Reported measurements

AlN was studied experimentally, and its band gap equals 6.02 eV. As measured, GaP (p-type electrode) is found to have a band gap of 2.3 eV. As measured, RbF (Fm-3m, rock salt, mostly low-temperature values) is found to have a band gap of 10.3 eV. TiO2 (n-type electrode) was studied experimentally, and its band gap equals 3.0 eV. As measured, SnS2 (P-3m1, trigonal) is found to have a band gap of 2.07 eV. AlSb (minimum gap, Varshni fit extrapolated to 0 K, 0 K) was studied experimentally, and its band gap equals 1.69 eV. Cs3Cu2I5 (film) was studied experimentally, and its band gap equals 3.8 eV. Si (Fd-3m, diamond, 0 K) was studied experimentally, and its band gap equals 1.17 eV.